According to lab measurements, ZrO2 (film, at 632.8 nm, evaporated without ion assistance, not fully dense) has a refractive index of 1.84.